Laboratory data

compound, source, melting point [K]
"TiC0.79 (Fm-3m, B1 (NaCl))", experimental, 3340
"TiO2 (P42/mnm, rutile)", experimental, 2130
HF (solid), experimental, 189
MnSiO3 (incongruent), experimental, 1570
K2O (crI), experimental, 1010
HgLi2(PO3)4 (long-chain polyphosphate), experimental, 828
BCl3, experimental, 165
"SiO2 (quartz, metastable melting)", experimental, 1700